Laboratory data

Ta (standard enthalpy of atomisation) was studied experimentally, and its cohesive energy equals 774 kJ/mol.

Ta (enthalpy of atomisation at 298 K, 298 K) was studied experimentally, and its cohesive energy equals 782 kJ/mol.